Measured properties

Experiments find that Ag5Sn (P63/mmc, A3, approximate composition) has a unit cell of a = 2.94 Å, c = 4.77 Å.

Experiment gives LaCl3(H2O)7 (pseudomonoclinic A-centred cell, Z=4, 298 K) a unit cell of a = 9.1 Å.

Experiment gives Th4P3 (Fm-3m, B1 (rock-salt)) a unit cell of a = 5.82 Å.

Experiments find that Li3P (P63/mmc) has a unit cell of a = 4.27 Å, c = 7.59 Å.

Experiment gives NaCrS2 (R-3m, caswellsilverite) a unit cell of a = 3.54 Å, c = 19.35 Å.

Experiment gives EuVO3 (orthorhombic) a unit cell of a = 5.36 Å, b = 5.6 Å, c = 7.65 Å.

Experiments find that Rb2PuF6 (orthorhombic) has a unit cell of a = 6.97 Å, b = 12.03 Å, c = 7.6 Å.

Experiment gives Ti2Ga (P63/mmc, B8_2 (Ni2In type)) a unit cell of c = 5.5 Å.

Experiments find that Ni2GaAs (hexagonal) has a unit cell of a = 3.84 Å.

Experiment gives In2Ga2CuO7 (P63/mmc, (2,1)-type) a unit cell of a = 3.33 Å, c = 28.7 Å.

Experiments find that FeAsS (monoclinic) has a unit cell of a = 9.53 Å, b = 5.66 Å, c = 6.43 Å.

Experiments find that AgCd (β', cP2) has a unit cell of a = 3.34 Å.